Laboratory data

Task: give the experimental result for GeO2 (amorphous, for Ge-O, 298 K).
Answer: bond length 1.74 Å

Q: What bond length has been measured for LaB6 (Pm-3m, CaB6 type, for La-B, 298 K)?
A: 3.054 Å.

Task: give the experimental result for Zn(PO3)2 (polymetaphosphate, mean over all PO4 tetrahedra, for P-O).
Answer: bond length 1.54 Å

Task: give the experimental result for CaFeSi2O6 (hedenbergite (clinopyroxene), mean of 8 bonds, M2 site, for Ca-O).
Answer: bond length 2.511 Å

Q: What bond length has been measured for RuO2 (rutile, for Ru-O)?
A: 1.98 Å.

Task: give the experimental result for Nb3Br8 (R-3m, within Nb3 cluster, for Nb-Nb).
Answer: bond length 2.88 Å

Task: give the experimental result for FeSi (P213, shortest of seven Fe-Si bonds (1 at this distance), for Fe-Si).
Answer: bond length 2.29 Å

Task: give the experimental result for BaGe3O6(OH)2 (C2/c, Ge(2) site, shortest, to OH, for Ge-O).
Answer: bond length 1.819 Å

Q: What bond length has been measured for ZrS2 (P-3m1, CdI2 type, for Zr-S)?
A: 2.56 Å.

Task: give the experimental result for CuBr (sphalerite, for Cu-Br).
Answer: bond length 2.46 Å

Q: What bond length has been measured for CsBr (Fm-3m, NaCl structure, for Cs-Br)?
A: 3.62 Å.

Task: give the experimental result for HgCl2 (orthorhombic, for Hg-Cl).
Answer: bond length 2.29 Å

Task: give the experimental result for MgSiO3 (Pnma, perovskite, orthorhombic Pbnm, shortest, for Si-O).
Answer: bond length 1.782 Å

Q: What bond length has been measured for H2O (P63/mmc, ice Ih, fourth neighbour, linking the sheets, for O-O)?
A: 2.752 Å.

Q: What bond length has been measured for Ba1.14Mo8O16 (triclinic, Mo(1)-O(2'), distorted clusters, for Mo-O)?
A: 2.104 Å.

Task: give the experimental result for Al2BeO4 (chrysoberyl, mean over octahedral Al2 site, for Al-O).
Answer: bond length 1.938 Å

Q: What bond length has been measured for Fe2SiO4 (Fd-3m, gamma (spinel), mean of four bonds, tetrahedral Si site, for Si-O)?
A: 1.652 Å.

Q: What bond length has been measured for FeS2 (Pa-3, pyrite, for Fe-S)?
A: 2.25 Å.

Task: give the experimental result for B (α-tetragonal (tetragonal I), single B atom to icosahedron B, for B-B).
Answer: bond length 1.6 Å

Q: What bond length has been measured for PbBi2S4 (galenobismuthite, shortest, seven-coordinated Bi site, for Bi-S)?
A: 2.76 Å.

Q: What bond length has been measured for BaHCr2PO10(H2O) (Cr(2), non-bridging O, for Cr-O)?
A: 1.602 Å.

Q: What bond length has been measured for H2O (ice, O-H...O hydrogen-bonded oxygen-oxygen distance, for O-O)?
A: 2.76 Å.

Task: give the experimental result for NH4ReO1.5F3(H2O) (Fm-3m, cubic, for Re-O).
Answer: bond length 1.83 Å

Task: give the experimental result for Tl2Mo9S11 (R-3, shortest Mo-Mo, within Mo(2) triangle, for Mo-Mo).
Answer: bond length 2.658 Å